Reported measurements

[experimental] Se (α, monoclinic): unit cell = a = 11.61 Å, b = 9.07 Å, c = 9.05 Å
[experimental] LuFe2O4 (R-3m): unit cell = a = 3.441 Å, c = 25.28 Å
[experimental] TlCu4Se3 (P4/mmm): unit cell = a = 3.975 Å, c = 9.834 Å
[experimental] Pr (Im-3m, β, b.c.c., high-temperature phase, stable above 1065 K): unit cell = a = 4.13 Å
[experimental] MgCr2O4 (Fd-3m, spinel): unit cell = a = 8.334 Å
[experimental] HoPO4 (I41/amd, tetragonal): unit cell = a = 6.882 Å, c = 6.025 Å
[experimental] V40Ti30Cr30 (Im-3m, bcc): unit cell = a = 3.051 Å
[experimental] Zr0.8Hf0.2SiO4 (I41/amd, zircon): unit cell = a = 6.596 Å, c = 5.98 Å
[experimental] TbMnO3: unit cell = a = 5.316 Å, b = 5.831 Å, c = 7.375 Å
[experimental] Gd2Cl3 (Gd2Cl3 type): unit cell = a = 15.237 Å, b = 3.896 Å, c = 10.179 Å
[experimental] PrCrB4 (298 K): unit cell = a = 6.058 Å, b = 11.72 Å
[experimental] PtAl2 (Fm-3m, CaF2 type): unit cell = a = 5.92 Å
[experimental] MoSi2 (β, hexagonal): unit cell = a = 4.59 Å, c = 6.55 Å
[experimental] Yb2PbSe4 (orthorhombic): unit cell = a = 12.501 Å, b = 4.038 Å, c = 14.707 Å
[experimental] EuPd3 (Pm-3m, Cu3Au type): unit cell = a = 4.1 Å
[experimental] Ti (Im-3m, beta, bcc (W type), above 900 C): unit cell = a = 3.307 Å
[experimental] YbNiB4 (298 K): unit cell = a = 5.865 Å, b = 11.371 Å, c = 3.388 Å
[experimental] Mn13Al4Sb2Si2O28 (katoptrite): unit cell = a = 5.617 Å, b = 23.02 Å
[experimental] Cu2CdGeSe4 (β, orthorhombic): unit cell = a = 8.088 Å
[experimental] Ta2V3Ge (P63/mmc, C14 Laves, approximate composition): unit cell = a = 5.048 Å, c = 8.278 Å
[experimental] PbGeS3 (monoclinic): unit cell = c = 6.88 Å
[experimental] PrZn (Pm-3m, CsCl type (B2)): unit cell = a = 3.68 Å
[experimental] Al2.4Cu8.6Nd (I41/amd, BaCd11 type): unit cell = a = 10.277 Å, c = 6.584 Å
[experimental] Mn(PO3)3 (orthorhombic polyphosphate, Pnaa): unit cell = a = 9.703 Å, b = 10.667 Å, c = 6.362 Å